Experimental results

- Cr2O3 (Cr 2p3/2, for Cr): core-level binding energy (measured) 575.6 eV